For YTOS, the band gap is approximately 1.9 eV.

How wide is the band gap in Bi₂O₃ (α)? It's 2.85 eV.